Laboratory data

SiO2 (amorphous, silica glass, for H2O) by measurement -> activation energy of diffusion 0.794 eV
CaF2 (Fm-3m, fluorite type, for Ca, 1073 to 1473 K) by measurement -> activation energy of diffusion 3.76 eV
PbS (interstitial Ni+, for Ni, 473 to 773 K) by measurement -> activation energy of diffusion 0.95401 eV
Cu (bulk diffusion, for Cu) by measurement -> activation energy of diffusion 2.2 eV